Table 3. Energy gap of some solids
Material	E_g (eV)
AlGe2	0
CuLa3GeSe7	2.0
Tl4GeSe4	1.6
Na2MnGe2Se6	1.93